Q: What melting point has been measured for Y3Sc2Al3O12 (garnet, Nd,Cr-doped laser crystal)?
A: 1900 °C.

Q: What melting point has been measured for Zr (β)?
A: 1853 °C.

Task: give the experimental result for AgF.
Answer: melting point 435 °C

Q: What melting point has been measured for Cr3Si (cubic)?
A: 1750 °C.

Task: give the experimental result for Ce (δ (bcc)).
Answer: melting point 795 °C

Task: give the experimental result for CdTb2S4 (I-43d, Th3P4 type, congruent).
Answer: melting point 1370 °C

Task: give the experimental result for MnB.
Answer: melting point 1890 °C

Task: give the experimental result for PbS (cubic).
Answer: melting point 1113 °C

Q: What melting point has been measured for Na2Ga2SnS6 (congruent)?
A: 775 °C.

Q: What melting point has been measured for Si2I6 (hexagonal)?
A: 250 °C.

Task: give the experimental result for Ag2S (α, cubic).
Answer: melting point 825 °C

Q: What melting point has been measured for LaF3 (LaF3 type)?
A: 1493 °C.

Q: What melting point has been measured for PbSO4 (congruent)?
A: 1170 °C.

Q: What melting point has been measured for LiF?
A: 849 °C.

Q: What melting point has been measured for LiH?
A: 688.7 °C.

Q: What melting point has been measured for Cd (rounded to nearest 10 C)?
A: 320 °C.